Values from experiment

Task: give the experimental result for NaAlSi3O8 (albite, 298.15 K).
Answer: formation enthalpy -3931.6 kJ/mol

Task: give the experimental result for ZrBr4 (298 K).
Answer: formation enthalpy -760.3 kJ/mol

Q: What formation enthalpy has been measured for NbS2 (298.15 K)?
A: -356 kJ/mol.

Task: give the experimental result for HfH2.
Answer: formation enthalpy -132.7 kJ/mol

Task: give the experimental result for Cs2S.
Answer: formation enthalpy -343 kJ/mol

Task: give the experimental result for Nb2O5 (298 K).
Answer: formation enthalpy -1901 kJ/mol

Task: give the experimental result for BP (cubic, 298 K).
Answer: formation enthalpy -115.5 kJ/mol

Task: give the experimental result for TmI3 (298 K).
Answer: formation enthalpy -575 kJ/mol

Task: give the experimental result for Ca3SiO5 (298 K).
Answer: formation enthalpy -2968.3 kJ/mol

Task: give the experimental result for H2PtCl5(OH)(H2O) (298 K).
Answer: formation enthalpy -1022 kJ/mol

Q: What formation enthalpy has been measured for Mg10Si3O14(OH)4 (superhydrous B, 298 K)?
A: -9328 kJ/mol.

Task: give the experimental result for Zn2SiO4 (willemite, 298 K).
Answer: formation enthalpy -1636.5 kJ/mol

Q: What formation enthalpy has been measured for CuZn3 (298 K)?
A: -33.5 kJ/mol.

Task: give the experimental result for Te3Cl2 (298 K).
Answer: formation enthalpy -154 kJ/mol

Task: give the experimental result for Ir2Pu (298 K).
Answer: formation enthalpy -195 kJ/mol

Task: give the experimental result for UO3 (ε, 298.15 K).
Answer: formation enthalpy -1217.2 kJ/mol